Measured properties

## Ti0.508Ni0.491Dy0.001 (B19' martensite, matrix phase of solution-treated 1 at.% Dy alloy, EDS composition, 298 K)
Measured results
unit cell: a = 2.903 Å, b = 4.122 Å, c = 4.654 Å

## Pt3U (P63/mmc, D0_19)
Measured results
unit cell: a = 5.748 Å, c = 4.898 Å

## Dy (P63/mmc, hcp)
Measured results
unit cell: a = 3.578 Å, c = 5.648 Å

## PrNi5 (P6/mmm, Zn5Ca type)
Measured results
unit cell: a = 4.95 Å, c = 3.97 Å